Reported measurements

Experiment gives ZrCr2 (P63/mmc, C14) a unit cell of a = 5.102 Å, c = 8.273 Å.
Experiment gives AgGaGe5Se12 (orthorhombic γ-phase) a unit cell of a = 12.414 Å.
Experiment gives Mn (P4132, β, A13, phase stable above 710 C) a unit cell of a = 6.315 Å.
Experiments find that Zn0.995Al0.005O has a unit cell of a = 3.25 Å, c = 5.206 Å.
Experiment gives BaSrTa2O7 (Dion-Jacobson) a unit cell of a = 3.994 Å, b = 7.843 Å, c = 20.161 Å.
Experiment gives Co2TiAl (Fm-3m, L2_1) a unit cell of a = 5.848 Å.
Experiments find that URhSn (P-62m, powder, Fe2P type) has a unit cell of a = 7.375 Å, c = 3.996 Å.
Experiment gives TaO2F (Pm-3m, cubic ReO3 structure) a unit cell of a = 3.9 Å.
Experiments find that GaN (P63mc, film, wurtzite, anisotropically strained a-plane film, in-plane c, grown at 1065 C) has a unit cell of c = 5.178 Å.
Experiments find that Li0.95V2O5 (film, electrochemically lithiated, h00 oriented) has a unit cell of a = 11.37 Å, c = 4.68 Å.
Experiments find that ScGaCuO4 (R-3m, (1,1)-type) has a unit cell of a = 3.313 Å, c = 24.65 Å.
Experiment gives HfN (film, reactively evaporated on stainless steel at 550 C, 0.13 Pa) a unit cell of a = 4.534 Å.
Experiment gives ThCl4 (I41/a, tetragonal) a unit cell of a = 6.408 Å, c = 12.924 Å.
Experiment gives UAlCo (P-62m, Fe2P type) a unit cell of c = 3.966 Å.
Experiments find that PbO (red, tetragonal) has a unit cell of a = 3.99 Å.
Experiment gives C60 (fcc monomer) a unit cell of a = 14.17 Å.
Experiments find that NaAlSi2O6 (jadeite) has a unit cell of a = 9.437 Å, b = 8.574 Å, c = 5.225 Å.
Experiments find that Pd0.6Rh0.4Te2 (P-3m1, polycrystal, CdI2 type) has a unit cell of a = 3.999 Å, c = 5.192 Å.
Experiment gives KLi2AlSi4O10F2 (polylithionite, synthetic) a unit cell of a = 5.186 Å, b = 8.968 Å, c = 10.029 Å.
Experiment gives Am3Se4 (I-43d, Th3P4 type) a unit cell of a = 8.782 Å.
Experiments find that Nd1.3Ba1.7Cu3O7 (ceramic, tetragonal Nd-123, oxygen-annealed, O content nominal) has a unit cell of a = 3.891 Å, c = 11.662 Å.
Experiment gives CoP (orthorhombic) a unit cell of a = 5.599 Å, b = 5.076 Å, c = 3.28 Å.
Experiment gives CsSm2Fe4As4O2 (I4/mmm, 12442 type) a unit cell of a = 3.926 Å, c = 32.124 Å.
Experiment gives Ga4Ni (Im-3m) a unit cell of a = 8.424 Å.